Experiment gives Zr0.9Yb0.2O2.1 (ceramic, 10 mol% Yb2O3, in O2, for O, 923 to 1093 K) an activation energy of ionic conduction of 23 kcal/mol.
Experiments find that Ag8HgS2I6 (for Ag) has an activation energy of ionic conduction of 3 kcal/mol.
Experiments find that KCu4I5 (for Cu, 535 K) has an activation energy of ionic conduction of 3.7 kcal/mol.
Experiments find that Zr0.9Sm0.2O2.1 (ZrO2 + 10 mol% Sm2O3, for O) has an activation energy of ionic conduction of 22 kcal/mol.